Experimental results

Sr (tabulated as atomization energy of the element) | measured | cohesive energy 39.1 kcal/mol
Si (enthalpy of atomization at 300 K, 300 K) | measured | cohesive energy 105 kcal/mol